{"formula": "Zn0.76Fe2.24O4 (Fd-3m, powder, spinel, fine-grained, crystallites about 60 nm)", "source": "measured", "unit cell": "a = 8.43 Å"}
{"formula": "W3P (I-42m, α-V3S type)", "source": "measured", "unit cell": "a = 9.86 Å, c = 4.8 Å"}
{"formula": "AgGaGeSe4 (tetragonal)", "source": "measured", "unit cell": "a = 5.81 Å, c = 10.35 Å"}
{"formula": "Na2Pt(CN)4(H2O)3 (triclinic cell)", "source": "measured", "unit cell": "a = 15.44 Å, b = 9.08 Å, c = 7.35 Å"}
{"formula": "Li5La3Ta2O12 (I213, garnet)", "source": "measured", "unit cell": "a = 12.8 Å"}
{"formula": "Ca5(PO4)3OH (hydroxyapatite)", "source": "measured", "unit cell": "a = 9.42 Å, c = 6.88 Å"}
{"formula": "ZrMoFe (P63/mmc, polycrystal, C14 Laves)", "source": "measured", "unit cell": "a = 5.17 Å"}
{"formula": "ZrO2 (monoclinic baddeleyite, 298 K)", "source": "measured", "unit cell": "a = 5.15 Å, b = 5.21 Å, c = 5.32 Å"}